Laboratory data

Task: give the experimental result for Mn2O3 (α, orthorhombic, approximate).
Answer: Néel temperature 80 K